NbBe12 (tetragonal) by measurement -> melting point 1961 K
Sr by measurement -> melting point 1047 K